- Si (simple vacancy, approximate value): vacancy migration energy (measured) 0.33 eV
- Fe (α): vacancy migration energy (measured) 0.76 eV